CoSi2 (1273 K) | lab-measured | microindentation hardness 77 kgf/mm²
NbC | lab-measured | microindentation hardness 2400 kgf/mm²